TiCl2 (C6) was studied experimentally, and its unit cell equals a = 3.56 Å, c = 5.88 Å. Na2FePO4F (orthorhombic) was studied experimentally, and its unit cell equals a = 5.22 Å, b = 13.85 Å, c = 11.78 Å. As measured, Sr(Sc0.5Os0.5)O3 (perovskite, (NH4)3FeF6 type) is found to have a unit cell of a = 8.02 Å. As measured, Ag (face-centered cubic, printed as angstrom, possibly old kX scale, 293 K) is found to have a unit cell of a = 4.08 Å. As measured, LaFeO3 (orthorhombic perovskite) is found to have a unit cell of a = 5.57 Å, b = 7.88 Å, c = 5.53 Å. FeAsO4(H2O)2 (scorodite) was studied experimentally, and its unit cell equals a = 8.92 Å, b = 10.3 Å, c = 10.01 Å. As measured, B2Se3 (B2S3 type, monoclinic, converted from measured pseudo-orthorhombic cell) is found to have a unit cell of a = 4.05 Å, b = 10.43 Å, c = 19.42 Å. As measured, MgH2 (P42/mnm, β, rutile type) is found to have a unit cell of a = 4.52 Å, c = 3.02 Å.